composition, source, elastic constant C44 [GPa]
"Ta0.977Re0.023 (Im-3m, bcc, 300 K)", measured, 83.9
"C (Fd-3m, diamond, natural isotopic composition, 1.1% 13C)", measured, 576.6
NiO, measured, 110
InP (300 K), measured, 44.2
"CaCO3 (R-3c, calcite, 298 K)", measured, 34.05
"CsI (Pm-3m, CsCl type, adiabatic, 286 K)", measured, 6.44
"Ta (adiabatic, 293 K)", measured, 82.5
Mg2Pb (Fm-3m), measured, 30.9
"CsF (Fm-3m, rocksalt)", measured, 7.58
"VN (film, cubic, epitaxial single-crystal film on MgO(001), 2.6 um thick)", measured, 132
HgTe, measured, 22.59
"Fe (α, 298 K)", measured, 116
"Ge (Fd-3m, diamond, 300 K)", measured, 68
"BaSO4 (barite, 298 K)", measured, 11.9
"Te (trigonal, constant electric field)", measured, 31.2
In, measured, 6.46